composition	hole mobility (measured) [cm²/(V s)]
Si (3e+16 carriers per cm³, p-type, Ga-doped, Hall)	255
Ba7.97Ga15.95Sn30.05 (I-43m, 1.4e+20 carriers per cm³, type-VIII clathrate, p-type, Ga flux, Hall, 300 K)	6.3
PbTe (1.5e+19 carriers per cm³, p-type, Au-doped, 0.012 at. %, Hall, 77 K)	2300
AgSbTe2	75
ZnO (film, 1e+17 carriers per cm³, p-type, Li-doped, on glass)	3.47
LaOCuSe (P4/nmm, ZrCuSiAs type)	8
Pb0.983Eu0.017Se (film, 2.3e+17 carriers per cm³, p-type, epilayer on BaF2, Se enriched, Hall coefficient at 1 T, Hall, 300 K)	290
Cu2O (film, epitaxial film, approximate value, Hall)	90
PbTe (impurity-free, nondegenerate, Hall, 300 K)	1400
AlSb (listed as (light) hole mobility, 298 K)	550
SiC (P63mc, 6H, 298 K)	60
ZnTe (300 K)	130
Si (film, 1.7 um thick epitaxial film, 300 K)	160
InSb (typical value, depends on purity, 298 K)	1250
GaSe (hexagonal, Bridgman-grown, along c)	215
Cs2SnI6	42